## Na (standard enthalpy of atomisation (sublimation), not 0 K)
Measured results
cohesive energy: 107 kJ/mol

## Gd (P63/mmc, hcp, enthalpy of sublimation)
Measured results
cohesive energy: 397.5 kJ/mol

## Fe (standard enthalpy of atomisation at 298.15 K, 298 K)
Measured results
cohesive energy: 416.3 kJ/mol

## Cu (enthalpy of atomisation)
Measured results
cohesive energy: 337.4 kJ/mol

## Ca (heat of atomization)
Measured results
cohesive energy: 178 kJ/mol

## Ti (enthalpy of atomisation, 298 K)
Measured results
cohesive energy: 473 kJ/mol

## Mg (standard enthalpy of atomisation)
Measured results
cohesive energy: 147.1 kJ/mol

## Ir (enthalpy of atomization at 25 C, 298 K)
Measured results
cohesive energy: 669 kJ/mol